formula & method & unit cell \\
\hline
InLaS3 (orthorhombic) & experiment & c = 3.99 Å \\
Rb2UF6 (orthorhombic) & experiment & a = 6.998 Å, b = 12.098 Å, c = 7.669 Å \\
KAl(SO4)2 (hexagonal) & experiment & a = 4.719 Å, c = 7.976 Å \\
Na (293 K) & experiment & a = 4.289 Å \\
CaO2 (I4/mmm, C11) & experiment & a = 3.54 Å, c = 5.91 Å \\
Mo3C2 (η, hexagonal) & experiment & a = 3.01 Å \\
K2Zn2(SO4)3 (langbeinite, cubic) & experiment & a = 9.925 Å \\
Cu2OCl2 (melanothallite) & experiment & a = 7.448 Å, b = 9.599 Å, c = 9.689 Å \\
KGd2Fe4As4O2 (I4/mmm, 12442) & experiment & a = 3.897 Å, c = 30.67 Å \\
Fe0.83Ca0.13Mg0.02Mn0.02SiO3 (pyroxferroite, P-1 cell, lunar sample, approximate composition) & experiment & a = 6.621 Å, b = 7.551 Å, c = 17.381 Å \\
Ag3AsS3 (xanthoconite) & experiment & a = 12 Å, b = 6.26 Å, c = 17.08 Å \\
CuAlSnS4 (Fd-3m, spinel) & experiment & a = 10.24 Å \\
Ba2In2Si3O10S (orthorhombic) & experiment & a = 23.06 Å, b = 5.295 Å, c = 8.779 Å \\
CoFe2O4 (Fd-3m, spinel) & experiment & a = 8.429 Å \\
B (beta-rhombohedral) & experiment & a = 10.944 Å, c = 23.811 Å \\
Na2SO4 (powder, orthorhombic, PDF card 24-1132) & experiment & a = 6.97 Å, b = 8.95 Å, c = 5.61 Å \\
Rb2O3 (I-43d, Pu2C3 type) & experiment & a = 9.32 Å \\
VO2 (P42/mnm, rutile type) & experiment & a = 4.551 Å, c = 2.851 Å \\
AgGaSe2 (I-42d, chalcopyrite, 300 K) & experiment & a = 5.98 Å \\
TaFe2 (P63/mmc, C14) & experiment & a = 4.81 Å, c = 7.86 Å \\
PuMn2 (Fd-3m, MgCu2 type) & experiment & a = 7.275 Å \\
UN (face-centred cubic) & experiment & a = 4.889 Å \\
Ca3PCl3 (Pm-3m, powder, Mg3NF3 type) & experiment & a = 5.683 Å \\
Nb2Al (σ phase) & experiment & a = 9.943 Å, c = 5.186 Å \\